| formula | band gap [eV], measured |
|---|---|
| GaSb (cubic, direct, 4.2 K) | 0.81 |
| Ag0.5In1.5Te2.5 (indirect, 298 K) | 0.9 |
| AlAs (298 K) | 2.2 |
| SiC (3C, 4.2 K) | 2.4 |
| SbSI (approximate value) | 2.0 |
| Al0.37Ga0.63As | 1.8 |
| Cu2O (direct, dipole-forbidden; low temperature; exciton series limit, optical absorption) | 2.17 |
| CuI (F-43m, sphalerite, 298 K) | 3.06 |
| Bi2O3 (α) | 2.85 |
| Hg0.715Cd0.285Te (from band-to-acceptor emission plus acceptor energy, photoluminescence, 18.6 K) | 0.22 |
| Cu3SbSe4 (from electrical measurements, electrical measurements) | 0.37 |
| Si (indirect, 298 K) | 1.1 |